Take the band gap of Cu₂MgSiS₄ to be approximately 3.2 eV.

CuAlGaO₄ has a band gap of approximately 1.87 eV.